Task: give the experimental result for ZnO (film, 8.2e+17 carriers per cm³, p-type, Sb-doped, MBE film on Si(100), Hall, 298 K).
Answer: hole mobility 23.3 cm²/(V s)

Task: give the experimental result for LaCuOSe (film, undoped, epitaxial, approximate, Hall).
Answer: hole mobility 8 cm²/(V s)

Q: What hole mobility has been measured for As2Te3 (P21/c, monoclinic)?
A: 80 cm²/(V s).

Task: give the experimental result for BP (cubic, 300 K).
Answer: hole mobility 300 cm²/(V s)

Q: What hole mobility has been measured for ZnSiAs2 (I-42d, 8.2e+14 carriers per cm³, p-type, vapour transport with HgCl2, Hall, 298 K)?
A: 100 cm²/(V s).

Q: What hole mobility has been measured for GaAs (film, 8.1e+19 carriers per cm³, C-doped, MOCVD, as-grown, partly H-passivated, Hall)?
A: 43 cm²/(V s).

Q: What hole mobility has been measured for Si (intrinsic (lattice) mobility, Hall, 298 K)?
A: 345 cm²/(V s).

Task: give the experimental result for ZnTe (zincblende, 300 K).
Answer: hole mobility 110 cm²/(V s)